compound, source, standard entropy [cal/(mol K)]
"Na2MoO4 (SOL-A, 298 K)", measured, 38
Na7Hg8 (298 K), measured, 203
"Fe0.947O (wustite, in equilibrium with iron, 298 K)", measured, 14
"AlCl3 (CrCl3 type, 298 K)", measured, 26
PbMoO4 (298 K), measured, 38
"Mg2Ni (hexagonal, 298 K)", measured, 23
Mg2P2O7 (298 K), measured, 37
Eu2O3 (298 K), measured, 35
"NaCN (I, cubic, 298 K)", measured, 28
Sb (298 K), measured, 11
"Sn (gray, cubic, 298 K)", measured, 11
ZnSO4(H2O) (298 K), measured, 35
Ca3N2 (298 K), measured, 25
"Ca(PO3)2 (β, 298 K)", measured, 35
"MnCO3 (R-3c, rhodochrosite, 298.15 K)", measured, 24
"U3O8 (α, orthorhombic, 298 K)", measured, 68
Na8Ti5O14 (298 K), measured, 130
Na (298 K), measured, 12
FeCl3 (298 K), measured, 34
HgI2 (298 K), measured, 42
MnO (298 K), measured, 14
CdBr2(H2O)4 (298 K), measured, 75
As2O5 (298 K), measured, 25
Ni (298 K), measured, 7.2